Measured properties

## Rh2O3 (298 K)
Experimental results
heat capacity: 104 J/(mol K)

## Ti (average over 0-100 °C, 273 to 373 K)
Experimental results
heat capacity: 25 J/(mol K)

## Ag2S (298 K)
Experimental results
heat capacity: 77 J/(mol K)

## Sn (tetragonal, 293 K)
Experimental results
heat capacity: 27 J/(mol K)

## Ca3(PO4)2 (β, whitlockite, 298 K)
Experimental results
heat capacity: 228 J/(mol K)

## CuBr (298 K)
Experimental results
heat capacity: 55 J/(mol K)

## Al2O3 (R-3c, ruby, doped with 1.6e19 cm-3 Cr3+, 300 K)
Experimental results
heat capacity: 78 J/(mol K)

## Fe2O3 (haematite, 273 K)
Experimental results
heat capacity: 98 J/(mol K)